Experimental results

| composition | magnetic order, experimental |
|---|---|
| Fe2(SO4)3 (P21/c, powder, monoclinic, L-type ferrimagnet, sublattice moments equal within error at 4.2 K, 4.2 K) | antiferromagnetic |
| CoBr2(H2O)6 (C2/m, monoclinic) | antiferromagnetic |
| CdFe2O4 (Fd-3m, normal spinel) | antiferromagnetic |
| FePd3 (ordered FePd3, fcc, ordered) | ferromagnetic |
| Fe3Ge (Pm-3m, Cu3Au type) | ferromagnetic |
| KMnCl3 (Pnma, α, G-type) | antiferromagnetic |
| La1.9Ca1.1Cu2O6H0.25 | antiferromagnetic |
| SmFeNi3B | ferromagnetic |
| FePd (Fm-3m, A1 (disordered fcc)) | ferromagnetic |
| MnO (rhombohedral) | antiferromagnetic |
| BiFeO3 (film, G-type, (001)-oriented 1 um film on SrTiO3, largely relaxed) | antiferromagnetic |
| VO2 (M2 monoclinic) | antiferromagnetic |
| Zn0.6Mn2.4O4 | ferrimagnetic |
| Cs3C60 (fcc, Mott insulator at ambient pressure) | antiferromagnetic |
| YFeO3 (canted, weak net moment along c, along a) | antiferromagnetic |
| Gd2O3 (cubic) | antiferromagnetic |
| FePt (P4/mmm, L1_0, chemically ordered) | ferromagnetic |
| GdFe2 | ferrimagnetic |
| Ga0.995Mn0.005As (F-43m, film, 1.9e+19 carriers per cm³, zincblende, p-type) | ferromagnetic |
| NdRh4B4 (CeCo4B4 type) | antiferromagnetic |
| NpFeGa5 (C-type, q = (1/2 1/2 0)) | antiferromagnetic |
| Cr0.85Ni0.15Te (polycrystal, monoclinically distorted NiAs type) | ferromagnetic |
| Ba6Ce2Au4Si42 (Pm-3n, type-I clathrate) | ferromagnetic |
| TmMn0.9Fe0.1O3 (P63cm, powder, hexagonal) | antiferromagnetic |